Table 6. Band-gap energy of some solids
Material	E_g (eV)
ZrO2	5.8
Zr5Re24	0